Measured properties

When LiBH4 (Pnma, orthorhombic, 298 K) is measured, the heat capacity is 77.4 J/(mol K).
When BN (F-43m, cubic (zincblende), 300 K) is measured, the heat capacity is 15.97 J/(mol K).
Researchers measured Se (amorphous, film, 298 K) and found that its heat capacity is 26 J/(mol K).
Researchers measured BeCl2 (298 K) and found that its heat capacity is 62.4 J/(mol K).
When MgAl2O4 (Fd-3m, spinel, 298.15 K) is measured, the heat capacity is 116.2 J/(mol K).
Researchers measured BeCl2 (298 K) and found that its heat capacity is 64.8 J/(mol K).
When Ti5Si3 (298.15 K) is measured, the heat capacity is 187 J/(mol K).
When ZnS (sphalerite, 293 K) is measured, the heat capacity is 45.8 J/(mol K).
When B is measured, the heat capacity is 10.3 J/(mol K).
When CoTiO3 (298 K) is measured, the heat capacity is 107.77 J/(mol K).
Researchers measured Ba(ClO3)2(H2O) (C2/c, 298 K) and found that its heat capacity is 211.6 J/(mol K).
When B (near room temperature) is measured, the heat capacity is 11.97 J/(mol K).
Researchers measured CaC2 (corrected for impurities, 295 K) and found that its heat capacity is 62.16 J/(mol K).
When Na3UO4 (298 K) is measured, the heat capacity is 173.01 J/(mol K).
Researchers measured V (bcc, 293 K) and found that its heat capacity is 25.6 J/(mol K).
When SiO2 (crystalline silica, polymorph not named, 298 K) is measured, the heat capacity is 47.4 J/(mol K).
Researchers measured Mg1.08Fe0.92SiO4 (olivine, 309 K) and found that its heat capacity is 134 J/(mol K).
Researchers measured Al (typical engineering value) and found that its heat capacity is 24.8 J/(mol K).
When NH4F (solid, 298 K) is measured, the heat capacity is 65 J/(mol K).
When Ni (98.7% purity, 273 K) is measured, the heat capacity is 24.5 J/(mol K).
When As4Se4 (from fit to measurements over 300-540 K, 298.15 K) is measured, the heat capacity is 196.6 J/(mol K).
Researchers measured Er (column labelled Cv in source, 298 K) and found that its heat capacity is 28.1 J/(mol K).
When TlF (298 K) is measured, the heat capacity is 54.77 J/(mol K).
Researchers measured Ge (Fd-3m, diamond, 298 K) and found that its heat capacity is 23.37 J/(mol K).